| composition | thermal conductivity [W/(m K)], measured |
|---|---|
| I2 (297.55 K) | 0.4581 |
| Al23O27N5 (ceramic, γ-AlON) | 12.6 |
| Bi0.48Sb1.52Te2.91Se0.09 (polycrystal, p-type, Pb-doped, pressed powder, along pressing direction, 377 K) | 1.73 |
| Fe0.879Si0.121 (polycrystal, Fe-6.5 wt% Si, rapidly quenched, 304 K) | 18.8 |
| Be (hexagonal, 293 K) | 216 |
| Al2O3 (ceramic, 99.5% alumina, 348 K) | 27.7 |
| TbB6 (ceramic, lattice part, Wiedemann-Franz electronic part subtracted, hot-pressed sample, 298 K) | 2.5 |
| Mg2SiO4 (forsterite, 293 K) | 6 |
| Hg (polycrystal, solid, 103 K) | 32 |
| Al2O3 (sapphire, along c, 311 K) | 35 |
| Mg2Al4Si5O18 (ceramic, cordierite, bulk density 2.3 g/cm3, 0-1% water absorption, 773 K) | 2.3 |
| CoSb3 (skutterudite, approximate value) | 10 |
| Ta (600 K) | 59 |
| SiO2 (quartz, approximate value, in the basal plane) | 6.69 |
| SiO2 (amorphous, fused silica, 293 K) | 1.46 |
| SiO2 (quartz, typical value, 293 K) | 8.37 |
| Mg (P63/mmc, hcp, 473 K) | 151 |
| AlN (ceramic, sintered with 5 mass% Y2O3 at 1810 C, powder made without additives, 3.30 g/cm3) | 138 |
| W | 153 |
| Cu0.903Zn0.097 (10 wt% Zn, 293 K) | 184 |
| In (293 K) | 82.2 |
| AlN (ceramic, typical sintered substrate with sintering additives, 298 K) | 190 |
| Si (film, single-crystal SOI layer, 3 um thick, P-doped 1.0e17 cm-3, 300 K) | 133 |
| Ag (73 K) | 489 |
| (SnS)1.2(Cu0.02Ti0.98S2)2 (lattice part, in the basal plane, 720 K) | 0.6 |
| TiO2 (ceramic, dense, fine-grained, typical value, 373 K) | 9.2 |
| NaCl (Fm-3m, rock salt, 273 K) | 6.99 |
| Cu2GeS3 (high-temperature modification, sample with excess S) | 1.2 |
| ZrH1.9 (ε) | 30 |
| SiO2 (quartz, along c, 422 K) | 7.27 |
| NaBr (Fm-3m, rocksalt, 150 K) | 5.6 |
| Ge40Sb10Te50 (bulk) | 1.1 |